Values from experiment

As measured, Cu2TiAl (Pm-3m, CsCl type) is found to have a unit cell of a = 2.936 Å. As measured, Ba2ZnS3 (orthorhombic) is found to have a unit cell of a = 12.05 Å. As measured, Te(OH)6(NH4)2SO4 is found to have a unit cell of a = 13.741 Å, b = 6.631 Å, c = 11.405 Å. As measured, RbI (Fm-3m, rock salt, 298 K) is found to have a unit cell of a = 7.33 Å. As measured, MgO (powder, from nitrate calcined at 700 C) is found to have a unit cell of a = 4.211 Å. Cu3ScS3 (P-3, trigonal) was studied experimentally, and its unit cell equals a = 3.76 Å, c = 6.171 Å. As measured, MgZn2 (hexagonal, disc precipitate in Mg alloy) is found to have a unit cell of a = 5.2 Å, c = 8.48 Å. Na2Nb3Se6 (powder, KTaS2 type) was studied experimentally, and its unit cell equals a = 3.476 Å, c = 15.366 Å. ZnTe was studied experimentally, and its unit cell equals a = 6.087 Å. BaThF6 (P-3c1, LaF3 type) was studied experimentally, and its unit cell equals a = 7.419 Å, c = 7.516 Å. As measured, SiC (hexagonal, 300 K) is found to have a unit cell of a = 3.08 Å, c = 15.11 Å. FeAsS (arsenopyrite type, 298 K) was studied experimentally, and its unit cell equals b = 5.72 Å. Pb6Sn2FeSb2S14 (potosiite, triclinic, pseudohexagonal cell of incommensurate structure) was studied experimentally, and its unit cell equals a = 6.253 Å, b = 3.734 Å, c = 17.229 Å. As measured, Mo3C2 (η (hexagonal), quenched from melt, 40 at.% total C) is found to have a unit cell of a = 3.02 Å, c = 14.7 Å. SnO (tetragonal) was studied experimentally, and its unit cell equals a = 3.804 Å, c = 4.826 Å. RhBi2 (arsenopyrite, 298 K) was studied experimentally, and its unit cell equals b = 6.83 Å.